Dy (P63/mmc, hcp, 298 to 1273 K) | experimental | linear thermal expansion coefficient 12.3 10⁻⁶/K
BeO (ceramic) | experimental | linear thermal expansion coefficient 5.76 10⁻⁶/K
Na0.99Ag0.01Cl (NaCl doped with 1% Ag, 85 K) | experimental | linear thermal expansion coefficient 22.1 10⁻⁶/K
BeO (mean from room temperature to an upper limit between 1205 and 1580 C) | experimental | linear thermal expansion coefficient 9.54 10⁻⁶/K
AlOOH (boehmite, along c, 300 K) | experimental | linear thermal expansion coefficient 0.7 10⁻⁶/K
InAs (300 K) | experimental | linear thermal expansion coefficient 4.7 10⁻⁶/K
MgCr2O4 (spinel, mean value) | experimental | linear thermal expansion coefficient 7.2 10⁻⁶/K
UN (Fm-3m, NaCl type, mean up to 1270 K) | experimental | linear thermal expansion coefficient 9.3 10⁻⁶/K
CaMg0.5AlSi1.5O6 (clinopyroxene, mean from room temperature, along b) | experimental | linear thermal expansion coefficient 13.4 10⁻⁶/K
Sb (along c, 273 to 373 K) | experimental | linear thermal expansion coefficient 16.8 10⁻⁶/K
Ni (273 to 773 K) | experimental | linear thermal expansion coefficient 15.1 10⁻⁶/K
HfB2 (along a, 1000 to 2300 K) | experimental | linear thermal expansion coefficient 8.4 10⁻⁶/K